According to lab measurements, BeAl2O4 (theoretical (fully dense)) has a density of 3.69 g/cm³.
In the laboratory, Pb2P2S6 (P21/c, monoclinic) shows a density of 4.79 g/cm³.